Reported measurements

Sr3MgTa2O9 (complex perovskite, at microwave frequency) by measurement -> static permittivity 22
BaNb2O6 (ceramic, hexagonal, at microwave frequencies) by measurement -> static permittivity 42
BaTiO3 (tetragonal, unclamped, single-domain, along c, 293 K) by measurement -> static permittivity 135
BaSnO3 (Pm-3m, film, cubic perovskite) by measurement -> static permittivity 14.8